Experimental results

## GaN (polycrystal, hexagonal)
Experimental results
unit cell: a = 3.19 Å, c = 5.177 Å

## Fe23Y6H22 (Fm-3m, Mn23Th6 type)
Experimental results
unit cell: a = 12.472 Å